The band gap is 0 eV for MoBe12 and 4.2 eV for BeSe.